Laboratory data

As measured, K2PtCl6 is found to have a formation enthalpy of -296 kcal/mol. As measured, UOBr2 (298 K) is found to have a formation enthalpy of -233 kcal/mol. AlI3(NH3)3 (298 K) was studied experimentally, and its formation enthalpy equals -205.9 kcal/mol. TlBrO3 (298 K) was studied experimentally, and its formation enthalpy equals -32.6 kcal/mol. As measured, AgI is found to have a formation enthalpy of -14.99 kcal/mol. Na2S(H2O)4.5 was studied experimentally, and its formation enthalpy equals -417.9 kcal/mol. As measured, CrF3 (298 K) is found to have a formation enthalpy of -266 kcal/mol. USi3 (298 K) was studied experimentally, and its formation enthalpy equals -31.6 kcal/mol. Be(OH)2 (alpha, 298 K) was studied experimentally, and its formation enthalpy equals -215.7 kcal/mol. InCl (298 K) was studied experimentally, and its formation enthalpy equals -44.5 kcal/mol. Mg2Al4Si5O18 (cordierite, 298 K) was studied experimentally, and its formation enthalpy equals -2177.8 kcal/mol. As measured, CdCO3 (MgCO3 type, 298 K) is found to have a formation enthalpy of -179.7 kcal/mol. As measured, CuSO4(H2O) (A, 298 K) is found to have a formation enthalpy of -258.8 kcal/mol. KHF2 (298 K) was studied experimentally, and its formation enthalpy equals -222.6 kcal/mol. BeF2 (amorphous) was studied experimentally, and its formation enthalpy equals -244.32 kcal/mol. As measured, LiBO2 (polycrystal, 298 K) is found to have a formation enthalpy of -246 kcal/mol. LiI(H2O)2 was studied experimentally, and its formation enthalpy equals -213.3 kcal/mol. As measured, Li2UO4 (α, 298 K) is found to have a formation enthalpy of -463.31 kcal/mol. As measured, BeO (298 K) is found to have a formation enthalpy of -145 kcal/mol. Mn3O4 (298 K) was studied experimentally, and its formation enthalpy equals -332 kcal/mol. Mn5N2 (298 K) was studied experimentally, and its formation enthalpy equals -46.1 kcal/mol. As measured, CoF3 (298 K) is found to have a formation enthalpy of -187 kcal/mol. Mg(NO3)2 was studied experimentally, and its formation enthalpy equals -188.9 kcal/mol. As measured, Na2H2P2O7 is found to have a formation enthalpy of -663 kcal/mol. As measured, CuS (from alpha sulfur) is found to have a formation enthalpy of -11.6 kcal/mol. TlBr (298 K) was studied experimentally, and its formation enthalpy equals -41.9 kcal/mol. As measured, Ca3P2 (298 K) is found to have a formation enthalpy of -112 kcal/mol. NH4I was studied experimentally, and its formation enthalpy equals -50.2 kcal/mol. HfO2 (298.15 K) was studied experimentally, and its formation enthalpy equals -273.6 kcal/mol. CoSi2 (298 K) was studied experimentally, and its formation enthalpy equals -24.6 kcal/mol. As measured, CoAs (CoP type, 298 K) is found to have a formation enthalpy of -13.6 kcal/mol. As measured, TlIO3 (298 K) is found to have a formation enthalpy of -63.9 kcal/mol.